Reported measurements

As measured, C60 (fcc) is found to have a density of 1.68 g/cm³.
As measured, Ni11As8 (maucherite, tetragonal, 298 K) is found to have a density of 8.033 g/cm³.
Pb5(PO4)2(CrO4)2(H2O) (P21/m, embreyite, measured specific gravity) was studied experimentally, and its density equals 6.45 g/cm³.
MgFeNbO5 (X-ray density) was studied experimentally, and its density equals 4.375 g/cm³.
HgIn2Te4 was studied experimentally, and its density equals 6.3 g/cm³.
Al2SiO5 (Pnma, sillimanite, specific gravity of mineral) was studied experimentally, and its density equals 3.23 g/cm³.
As measured, PbS (galena, approximate value) is found to have a density of 7.5 g/cm³.
As measured, Mg2MnCl6(H2O)12 (specific gravity) is found to have a density of 1.802 g/cm³.
WO3 (monoclinic) was studied experimentally, and its density equals 7.2 g/cm³.
B4C (rhombohedral) was studied experimentally, and its density equals 2.5 g/cm³.
Ba(MnO4)2 (298 K) was studied experimentally, and its density equals 3.77 g/cm³.
As measured, Ba2TiSi2O8 (fresnoite, tetragonal) is found to have a density of 4.446 g/cm³.
As measured, InAs (F-43m, sphalerite) is found to have a density of 5.71 g/cm³.
As measured, In (f.c.t., 293 K) is found to have a density of 7.3 g/cm³.
As measured, Cs2LiYCl6 (Ce-doped scintillator) is found to have a density of 3.3 g/cm³.
SiO2 (amorphous, usual melt-quenched glass, approximate) was studied experimentally, and its density equals 2.2 g/cm³.
As measured, LiNiO2 (layered, theoretical (crystallographic) density) is found to have a density of 4.8 g/cm³.
As measured, K6HgSe4 (hexagonal) is found to have a density of 3.404 g/cm³.
As measured, Sn2P2S6 (trigonal, calculated from lattice parameters) is found to have a density of 4.09 g/cm³.
As measured, MgSO4(H2O)7 (P212121, epsomite, 298 K) is found to have a density of 1.679 g/cm³.
As measured, Ca2.72Na1.28Al5.04Si6.96O24(CO3)0.68Cl0.32 (scapolite) is found to have a density of 2.66 g/cm³.
As measured, Y3Al5O12 (0.9% Nd-doped) is found to have a density of 4.55 g/cm³.
As measured, TiB2 (P6/mmm, AlB2 type, theoretical, from lattice) is found to have a density of 4.52 g/cm³.
PbFe3(OH)6(SO4)(AsO4) (beudantite) was studied experimentally, and its density equals 4.3 g/cm³.